Laboratory data

Researchers measured MgB2 (film, 100 nm thick film, impurities or defects suspected) and found that its superconducting temperature is 33.1 K.